composition	density (lab-measured) [g/cm³]
Si3N4 (approximate, crystalline)	3.2
CaCO3 (R-3c, calcite, printed as specific gravity)	2.72
VP (hexagonal, theoretical density)	5
Ca5Si3 (I4/mcm, Cr5B3 type)	2.22
NaHSO4(H2O) (Cc, matteuccite)	2.118
Cs2Fe(SO4)2(H2O)6 (293 K)	2.791
Pr4O4Se3 (X-ray density)	6.48
Tl6SeI4	7.38
FeAl2O4 (hercynite)	4.265
Mg3B2(OH)6(PO4)2(H2O)6 (P-1, lünebergite)	2.204
RbIO3 (perovskite type)	4.68
FeCl3(H2O)6 (hydromolysite)	1.84
SnBi2Te4 (trigonal, calculated from lattice parameters)	7.49
ZrSiO4 (zircon, specific gravity, mineral)	4.7
InBr2 (orthorhombic, 298 K)	4.22
NaCl (initial density of shock specimen)	2.15